By experiment, one obtains for Ga2O3 (C2/m, 5.1e+18 carriers per cm³, β, optical mobility from plasma broadening, taking m*=0.28; n-type, Sn-doped, along c*) an electron mobility of 41 cm²/(V s).

By experiment, one obtains for InP (F-43m, zincblende, typical moderately doped material, 300 K) an electron mobility of 4000 cm²/(V s).

Measurements on InSb (F-43m, zincblende, 298 K) yield an electron mobility of 88000 cm²/(V s).

Measurements on ScN (2.3e+20 carriers per cm³, n-type, before annealing in Mg vapour, Hall) yield an electron mobility of 19 cm²/(V s).

Measurements on ZnO (film, 4.1e+19 carriers per cm³, 3 mol% F doped, polycrystalline spray-deposited film, Hall, 298 K) yield an electron mobility of 2.5 cm²/(V s).

By experiment, one obtains for AgInS2 (4e+15 carriers per cm³, n-type, annealed under S or Se deficiency) an electron mobility of 150 cm²/(V s).

By experiment, one obtains for Sn (gray tin) an electron mobility of 3000 cm²/(V s).

By experiment, one obtains for SiC (F-43m, zincblende, 298 K) an electron mobility of 950 cm²/(V s).

Measurements on SnO2 (P42/mnm, rutile, maximum, CVT-grown, Hall, 298 K) yield an electron mobility of 260 cm²/(V s).

By experiment, one obtains for GaN (film, 4e+16 carriers per cm³, n-type, on bulk GaN substrate, dislocation density about 2e6 cm-2) an electron mobility of 1260 cm²/(V s).

Measurements on Ge (cubic, 300 K) yield an electron mobility of 3900 cm²/(V s).

Measurements on Bi12SiO20 (intrinsic band mobility, 480 K) yield an electron mobility of 1.7 cm²/(V s).